Experimental results

Task: give the experimental result for UC0.075N0.925 (Fm-3m, NaCl type, for U).
Answer: ordered moment 0.54 μB

Q: What ordered moment has been measured for Y2Co7B3 (2c site, for Co, 2 K)?
A: 1.5 μB.

Q: What ordered moment has been measured for UO2 (antiferromagnetic state, from form-factor fit, for U)?
A: 1.78 μB.

Q: What ordered moment has been measured for Pb2Sr2Tb0.5Ca0.5Cu3O8 (at saturation, superconducting, for Tb)?
A: 8.8 μB.

Task: give the experimental result for ZnNMn3 (tetragonal, Mn III site, below 140 K, for Mn).
Answer: ordered moment 0.6 μB

Task: give the experimental result for URu2Si2 (below the 17.5 K transition, for U).
Answer: ordered moment 0.04 μB

Task: give the experimental result for Nd2Fe13SiBH2.8 (P42/mnm, 4e site, for Fe, 2 K).
Answer: ordered moment 2 μB

Q: What ordered moment has been measured for NdBa2Cu3O6.1 (tetragonal, oxygen-deficient chain-layer Cu site, low temperature, sample dependent, for Cu)?
A: 0.35 μB.

Task: give the experimental result for TbCo3B2 (for Tb, 1.5 K).
Answer: ordered moment 5.2 μB

Q: What ordered moment has been measured for DyTiO3 (powder, canted, 31 deg from [010], for Dy)?
A: 9.7 μB.

Q: What ordered moment has been measured for La2CuO4 (approximate value, for Cu)?
A: 0.5 μB.

Q: What ordered moment has been measured for PrCrO3 (for Pr, 9 K)?
A: 0.6 μB.

Task: give the experimental result for CoF3 (for Co).
Answer: ordered moment 4.4 μB

Q: What ordered moment has been measured for Mn3Zn0.93N (polycrystal, antiperovskite, M_NTE phase, for Mn, 160 K)?
A: 2.819 μB.

Q: What ordered moment has been measured for Mn4N (face-centre Mn site, antiparallel to corner Mn, for Mn)?
A: 0.9 μB.

Task: give the experimental result for Fe0.25Ni0.75 (atomically ordered, for Ni, 300 K).
Answer: ordered moment 0.68 μB

Task: give the experimental result for Cu3(CO3)2(OH)2 (P21, azurite, monomer Cu site, for Cu).
Answer: ordered moment 0.68 μB

Task: give the experimental result for Na2NiFeF7 (for Fe, 55 K).
Answer: ordered moment 4.34 μB

Task: give the experimental result for Co (for Co, 0 K).
Answer: ordered moment 1.72 μB

Task: give the experimental result for BaFe2O4 (for Fe).
Answer: ordered moment 4.58 μB

Q: What ordered moment has been measured for Mn (γ (fcc), approximate, for Mn)?
A: 2.1 μB.

Q: What ordered moment has been measured for Fe2.5Cr0.5Al0.5Si0.5 (Fm-3m, powder, DO3, Fe on B sites, nominal composition, for Fe, 10 K)?
A: 2.06 μB.

Task: give the experimental result for UGeS (P4/nmm, ZrSiS type, for U).
Answer: ordered moment 1.3 μB

Q: What ordered moment has been measured for U(Pt0.95Pd0.05)3 (for U, along b)?
A: 0.6 μB.